By experiment, one obtains for WC a Young's modulus of 721 GPa.
Measurements on BN (ceramic, along c, 973 K) yield a Young's modulus of 3.52 GPa.